Experimental results

- Ba0.9Sr0.1TiO3 (ceramic, tetragonal, sol-gel nanocrystalline ceramic): ferroelectric Curie temperature (measured) 100 °C
- (KNbO3)0.145(LiNbO3)0.081(BaNb2O6)0.774 (tetragonal tungsten bronze): ferroelectric Curie temperature (measured) 466 °C